Laboratory data

[measured] Co(PO3)2: unit cell = a = 9.73 Å, b = 8.872 Å, c = 4.978 Å
[measured] Ni0.5Zn0.5Fe2O4: unit cell = a = 8.382 Å
[measured] IrSi3 (hexagonal): unit cell = a = 4.35 Å, c = 6.63 Å
[measured] Pb9As13S28 (liveingite): unit cell = a = 8.43 Å, b = 70.7 Å, c = 7.91 Å
[measured] Te (hexagonal): unit cell = a = 4.45 Å, c = 5.92 Å
[measured] Fe5N2 (siderazot): unit cell = a = 2.74 Å, c = 4.39 Å
[measured] La0.3Sr0.7Ti0.4Co0.6O3 (Pm-3m, powder, cubic perovskite, 298 K): unit cell = a = 3.859 Å
[measured] Zr3MgO7 (Fm-3m, fluorite type (C1), solid solution 3ZrO2-MgO): unit cell = a = 5.07 Å
[measured] Fe2O3 (powder, maghemite (γ), prepared by oxidation of magnetite): unit cell = a = 8.337 Å
[measured] TiB2 (hexagonal): unit cell = a = 3 Å, c = 3.2 Å
[measured] MoS2 (P63/mmc, 2H): unit cell = a = 3.16 Å, c = 12.29 Å
[measured] TmAl2 (Fd-3m, Cu2Mg type): unit cell = a = 7.77 Å
[measured] MgO (fcc oxide): unit cell = a = 4.21 Å
[measured] Mg2SnO4 (Fd-3m, spinel): unit cell = a = 8.58 Å
[measured] NdPO4 (monazite, natural mineral): unit cell = a = 6.745 Å, b = 6.964 Å, c = 6.435 Å
[measured] PrCo12B6 (R-3m, SrNi12B6 type, 298 K): unit cell = a = 9.502 Å
[measured] Sr2SnO4 (I4/mmm, K2MgF4 type): unit cell = a = 4.037 Å, c = 12.53 Å
[measured] CaFe0.5Nb0.5O3 (monoclinic perovskite): unit cell = a = 3.89 Å, b = 3.88 Å, c = 3.89 Å
[measured] Na2CO3 (P63/mmc, α, 773 K): unit cell = c = 6.5 Å
[measured] NaCa2Ta3O10 (I4/mmm, Dion-Jacobson): unit cell = a = 3.861 Å, c = 29.216 Å
[measured] InBi (P4/nmm, 87 K): unit cell = a = 4.963 Å, c = 4.846 Å
[measured] As2Te3 (mC20): unit cell = a = 14.34 Å, b = 4.006 Å, c = 9.873 Å
[measured] K(Cr0.5Na0.5)F3 (perovskite type): unit cell = a = 8.266 Å
[measured] Mg (P63/mmc, A3): unit cell = a = 3.22 Å, c = 5.22 Å
[measured] RbHSeO4 (II, 381.88 K): unit cell = a = 19.449 Å, b = 4.629 Å, c = 7.605 Å
[measured] FeSbS (gudmundite, 298 K): unit cell = a = 10 Å, b = 5.93 Å, c = 6.73 Å
[measured] SbSeBr (SbSI type): unit cell = a = 8.3 Å, b = 3.95 Å, c = 10.2 Å
[measured] SrTiO3 (pure crystal): unit cell = a = 3.906 Å
[measured] La32.66Co11S60 (hexagonal approximation of monoclinic lattice): unit cell = a = 7.959 Å, c = 7.149 Å
[measured] Cs7Co4F15: unit cell = a = 7.883 Å, b = 10.966 Å, c = 11.649 Å
[measured] Ni50.3Mn28.5Ga21.2 (14M martensite, pseudo-orthorhombic axes): unit cell = a = 6.02 Å, c = 5.49 Å
[measured] CaMg(CO3)2 (R-3, dolomite): unit cell = c = 16.02 Å